Experiment gives U(BH4)4 a density of 2.7 g/cm³.

Experiment gives Al(OH)3 a density of 2.5 g/cm³.

Experiments find that Ba(Ba0.5U0.5)O3 (perovskite-type) has a density of 7.1 g/cm³.

Experiments find that Pb4SCl6 (orthorhombic, calculated from X-ray cell) has a density of 6.1 g/cm³.

Experiment gives YbAl3 a density of 5.7 g/cm³.

Experiment gives MnSn(OH)6 (wickmanite) a density of 3.9 g/cm³.

Experiment gives PbMoO4 (X-ray density) a density of 7 g/cm³.

Experiment gives Cs3Sb (Fm-3m, cubic) a density of 4.4 g/cm³.

Experiments find that CdAl2S4 (thiogallate) has a density of 3.1 g/cm³.

Experiment gives Al2O3 (whisker) a density of 4 g/cm³.

Experiments find that Na2Si4O8(OH)2(H2O)4 (P21/c, makatite, measured specific gravity) has a density of 2.1 g/cm³.

Experiment gives Nb2Al a density of 6.9 g/cm³.

Experiments find that NaBF4 (293.15 K) has a density of 2.5 g/cm³.

Experiment gives K2Ca5(SO4)6(H2O) (gorgeyite) a density of 2.9 g/cm³.

Experiment gives PuS1.9 a density of 8 g/cm³.

Experiments find that Fe2(SO4)3 (291 K) has a density of 3.1 g/cm³.

Experiments find that Zn2(MoO4)(TeO3) (monoclinic, from X-ray cell) has a density of 5 g/cm³.

Experiments find that SrO2(H2O2)2 (α, monoclinic) has a density of 3.2 g/cm³.

Experiments find that FeTiO3 (ilmenite) has a density of 4.7 g/cm³.

Experiments find that BaFe18O27 (W-type) has a density of 5.3 g/cm³.

Experiment gives Fe5Si3 a density of 6.5 g/cm³.

Experiment gives SiC (α) a density of 3.2 g/cm³.

Experiment gives Ni3Al (Pm-3m, L12) a density of 7.4 g/cm³.

Experiment gives RuO4 (monoclinic, relative density) a density of 3.3 g/cm³.